Laboratory data

By experiment, one obtains for NaAlSi3O8 (plagioclase, in air, for Li, along perpendicular to [010]) a diffusion prefactor D0 of 1.58 cm²/s. By experiment, one obtains for Ag (tracer, very dilute, for Pb, 973 to 1073 K) a diffusion prefactor D0 of 0.39 cm²/s. By experiment, one obtains for Fe (γ, for Fe, 1429 to 1623 K) a diffusion prefactor D0 of 0.22 cm²/s. Measurements on Fe (polycrystal, γ, for Mn, 1193 to 1553 K) yield a diffusion prefactor D0 of 0.16 cm²/s. Measurements on GaAs (pairs with Q/R = 9300 K, for Ag, 773 to 1373 K) yield a diffusion prefactor D0 of 0.0004 cm²/s. By experiment, one obtains for Si (singly negative defect component, equilibrium, for As) a diffusion prefactor D0 of 12 cm²/s. Measurements on KAlSi3O8 (orthoclase, for Ar) yield a diffusion prefactor D0 of 0.0098 cm²/s. By experiment, one obtains for InAs (F-43m, zinc blende, for Sn, 873 to 1173 K) a diffusion prefactor D0 of 1.49e-06 cm²/s. By experiment, one obtains for Fe0.6668Ti0.3332 (polycrystal, for Fe, 1123 to 1373 K) a diffusion prefactor D0 of 11.7 cm²/s. By experiment, one obtains for PbTe (Fm-3m, rock-salt, for Pb, 523 to 773 K) a diffusion prefactor D0 of 2.9e-05 cm²/s. Measurements on Si (interstitial, for Au) yield a diffusion prefactor D0 of 0.00024 cm²/s. By experiment, one obtains for Ti (β, interdiffusion at 1.0 at.% Sn, for Sn, 1273 to 1523 K) a diffusion prefactor D0 of 8.4e-07 cm²/s. Measurements on Na2Si5O11 (amorphous, glass, self-diffusion, for Na, 473 to 773 K) yield a diffusion prefactor D0 of 0.0292 cm²/s. Measurements on Si (singly negative vacancy component, for P) yield a diffusion prefactor D0 of 4.44 cm²/s. Measurements on Cu (for Ni, 973 to 1348 K) yield a diffusion prefactor D0 of 3 cm²/s. Measurements on Pd (α, tritium, for T, 290 to 323 K) yield a diffusion prefactor D0 of 0.0105 cm²/s. Measurements on Ni0.948Co0.052 (for C, 773 to 1073 K) yield a diffusion prefactor D0 of 0.4 cm²/s. Measurements on Th (Im-3m, β (bcc), for C) yield a diffusion prefactor D0 of 0.022 cm²/s. Measurements on Cr (bcc, self-diffusion, for Cr) yield a diffusion prefactor D0 of 970 cm²/s. Measurements on Sn (I41/amd, β, for Sn, along c) yield a diffusion prefactor D0 of 12.8 cm²/s. Measurements on Tl (polycrystal, β, for Tl, 513 to 573 K) yield a diffusion prefactor D0 of 0.42 cm²/s. By experiment, one obtains for Cu (chemical diffusion, 0.1 wt% Co, for Co, 800 to 1073 K) a diffusion prefactor D0 of 0.6 cm²/s. By experiment, one obtains for Nb (second term of two-exponential fit, for Nb, 1354 to 2690 K) a diffusion prefactor D0 of 4.6 cm²/s. Measurements on GaAs (anomalous diffusion, for Au, 1013 to 1298 K) yield a diffusion prefactor D0 of 0.001 cm²/s.